Measured properties

formula & method & unit cell \\
\hline
Y0.4Si10Al2O0.8N15.2 (P31c, α'-sialon (α-Si3N4 type)) & experiment & a = 7.81 Å, c = 5.69 Å \\
Be13Np (Fm-3c, NaZn13 type, Be-rich side of homogeneity range) & experiment & a = 10.27 Å \\
MgNd2TiO6 (powder, monoclinic perovskite) & experiment & a = 5.47 Å, b = 5.59 Å, c = 7.78 Å \\
Bi2Sr2Ca4Cu5O14 (film, Bi-2245) & experiment & c = 49.88 Å \\
VC (fcc) & experiment & a = 4.16 Å \\
H2O (ordinary hexagonal ice) & experiment & c = 7.32 Å \\
LiH & experiment & a = 4.08 Å \\
CsHo2Fe4As4O2 (I4/mmm, 12442 type) & experiment & a = 3.88 Å, c = 31.95 Å \\
ZnS (P63mc, wurtzite) & experiment & a = 3.82 Å, c = 6.25 Å \\
AuSn (hexagonal) & experiment & a = 4.33 Å, c = 5.52 Å \\
VO2 (M2 monoclinic) & experiment & a = 9.07 Å, b = 5.8 Å, c = 4.53 Å \\
Cu2ZnSnSe4 (F-43m, film, sphalerite, cubic sphalerite subcell, spray pyrolysis) & experiment & a = 5.69 Å \\
Pb0.92La0.08Zr0.392Ti0.588O3 (ceramic, tetragonal perovskite) & experiment & a = 4.03 Å, c = 4.07 Å \\
CuMn0.98Al0.02O2 (powder, crednerite) & experiment & a = 5.54 Å \\
Mo42Cr18Ni40 (P) & experiment & a = 9.07 Å, b = 16.98 Å, c = 4.75 Å \\
YBa2(Cu0.91Fe0.09)3O7.1 (tetragonal, slow cooled in oxygen, superconducting) & experiment & a = 3.87 Å, c = 11.7 Å \\